Reported measurements

[lab-measured] SiC (P63mc, 6H, donor, quasi-cubic k1 C site, for N): defect level below the conduction band = 138 meV
[lab-measured] Si (interstitial double donor, singly ionized Mg+ (+/2+), for Mg): defect level below the conduction band = 256 meV
[lab-measured] GaAs (electron trap EB1, electron emission activation energy, LPE, for Cr): defect level below the conduction band = 860 meV
[lab-measured] Si (donor, 1s(A1) ground state, for P): defect level below the conduction band = 46 meV
[lab-measured] GaP (donor, Ga site, for Sn): defect level below the conduction band = 69 meV
[lab-measured] GaAs (donor, on Ga site, for Si): defect level below the conduction band = 5.9 meV
[lab-measured] ZnSe (donor, interstitial, for Li): defect level below the conduction band = 26 meV
[lab-measured] Si (substitutional double donor, second ionization level (singly ionized centre), for S): defect level below the conduction band = 587 meV
[lab-measured] ZnSe (donor, interstitial, approximate, for Li): defect level below the conduction band = 26 meV
[lab-measured] Si (neutral donor, ionization energy, for Bi): defect level below the conduction band = 70 meV
[lab-measured] CdS (donor, interstitial, for Li): defect level below the conduction band = 28 meV
[lab-measured] SiC (β, donor, electrical ionization energy, N concentration up to 1e17 cm-3, for N): defect level below the conduction band = 45 meV
[lab-measured] Si (donor, neutral, ground state 1s(A1), for P, 10 K): defect level below the conduction band = 46 meV
[lab-measured] Al0.05Ga0.95As (film, deeper oxygen-related electron trap, acceptor-like, apparent emission activation energy, for O): defect level below the conduction band = 410 meV
[lab-measured] Si (double donor, +/2+, isolated, ground state 1s(A1), for Te): defect level below the conduction band = 411 meV
[lab-measured] Si (donor, excited state 1s(E), for P): defect level below the conduction band = 33 meV
[lab-measured] ZnO (donor, for Zn interstitial): defect level below the conduction band = 46 meV
[lab-measured] Ga2O3 (film, β, donor, thermal activation of carrier density, homoepitaxial film on (001), for Si): defect level below the conduction band = 20 meV
[lab-measured] CdS (donor, for F): defect level below the conduction band = 35 meV
[lab-measured] GaP (for Ge): defect level below the conduction band = 200 meV
[lab-measured] Si (double donor, +/2+, for thermal donor B): defect level below the conduction band = 150 meV
[lab-measured] GaP (0/- ionization level, Si-doped GaP, for P vacancy): defect level below the conduction band = 270 meV
[lab-measured] ZnS (donor, cation site, for Al): defect level below the conduction band = 74 meV
[lab-measured] Al0.21Ga0.79As (film, donor, for Si): defect level below the conduction band = 12 meV